Experimental results

| formula | surface energy [J/m²], experimental |
|---|---|
| LiF ((100) face, 298 K) | 0.56 |
| CaCO3 (fracture surface energy by cleavage, in liquid N2, 77 K) | 0.3 |
| Si ({111} implied) | 1.2 |
| NaCl ((001) face, extrapolated to 0 K, 0 K) | 0.19 |